Task: give the experimental result for Fe1.2Mg0.8SiO4 (at 589 nm, least principal value).
Answer: refractive index 1.748

Q: What refractive index has been measured for BaAl2O4(H2O) (at 589 nm)?
A: 1.644.

Task: give the experimental result for MgGa2O4 (Fd-3m, at 600 nm, spinel).
Answer: refractive index 1.88

Task: give the experimental result for ZrO2 (P21/c, at 589 nm, baddeleyite, natural mineral, least principal value).
Answer: refractive index 2.13

Task: give the experimental result for ZrO2 (film, at 2000 nm).
Answer: refractive index 2

Task: give the experimental result for NaBePO4 (P21/c, at 535 nm, beryllonite, Tl line, middle principal value).
Answer: refractive index 1.5604

Q: What refractive index has been measured for SiO2 (at 1000 nm, quartz, in the basal plane)?
A: 1.53.

Q: What refractive index has been measured for CaSO4(H2O)2 (at 589 nm, least principal value)?
A: 1.52.

Q: What refractive index has been measured for CaCuAlSi2O6(OH)3 (at 589 nm, papagoite, middle principal value)?
A: 1.641.

Q: What refractive index has been measured for Na0.408Ca0.592Al1.592Si2.408O8 (at 589 nm, plagioclase (labradorite), low temperature modification, greatest principal value)?
A: 1.5662.

Q: What refractive index has been measured for Al2O3 (R-3c, at 540 nm, sapphire)?
A: 1.77.

Q: What refractive index has been measured for NaI (Tl-doped scintillator)?
A: 1.775.

Task: give the experimental result for HfO2 (at 600 nm, 298 K).
Answer: refractive index 2.08

Task: give the experimental result for ZnO (P63mc, wurtzite, one of two listed values).
Answer: refractive index 2.008

Task: give the experimental result for Na2SiO3(H2O)5 (at 589 nm, middle principal value).
Answer: refractive index 1.454

Task: give the experimental result for Na2B4O7(H2O)10.
Answer: refractive index 1.46

Q: What refractive index has been measured for (VO)2H2(SO4)3(H2O)15 (at 589 nm, minasragrite, middle principal value)?
A: 1.525.

Q: What refractive index has been measured for FeSO4(OH)(H2O)2 (at 589 nm, butlerite, middle principal value)?
A: 1.678.

Task: give the experimental result for Sb2O3 (Pccn, at 589 nm, valentinite, greatest principal value).
Answer: refractive index 2.35

Task: give the experimental result for CaMoO4 (at 589 nm, powellite, along c).
Answer: refractive index 1.984

Q: What refractive index has been measured for TeO2 (in the basal plane)?
A: 2.26.

Task: give the experimental result for NaF (film, visible region).
Answer: refractive index 1.34

Q: What refractive index has been measured for KCl (at 627.84 nm, 288 to 291 K)?
A: 1.4885.

Task: give the experimental result for SiC (P63mc, 4H, 298 K).
Answer: refractive index 2.7

Q: What refractive index has been measured for CaTiSiO5 (at 589 nm, sphene, natural, near-ideal composition, least principal value)?
A: 1.94.

Q: What refractive index has been measured for Al2O3 (R-3c, at 535 nm, corundum, along c, 298 K)?
A: 1.7634.

Task: give the experimental result for Ca(UO2)2V2O8(H2O)4 (at 589 nm, tyuyamunite, least principal value).
Answer: refractive index 1.77

Q: What refractive index has been measured for CuPbAsO4OH (Pnma, at 589 nm, duftite, least principal value)?
A: 2.04.

Task: give the experimental result for CaMgB6O8(OH)6(H2O)8 (at 589 nm, inderborite, middle principal value).
Answer: refractive index 1.521

Task: give the experimental result for Fe9(PO4)4(OH)12 (Pbcm, at 589 nm, laubmannite, least principal value).
Answer: refractive index 1.84

Task: give the experimental result for Rb2Fe(SO4)2(H2O)6 (monoclinic, middle principal value).
Answer: refractive index 1.4874

Q: What refractive index has been measured for K0.005Na0.697Ca0.298Al1.298Si2.702O8 (at 589 nm, plagioclase, heat-treated, after heat treatment, greatest principal value)?
A: 1.551.